What is the energy gap of IrSiZr? It has none, as it is a metal. UIr2 is a metallic conductor, and has no energy gap.